[measured] CaMg0.97Fe0.03(CO3)2 (R-3, dolomite): unit cell = a = 4.84 Å, c = 15.95 Å
[measured] Fe3(SO4)4(H2O)14 (römerite): unit cell = a = 6.48 Å, b = 15.26 Å, c = 6.27 Å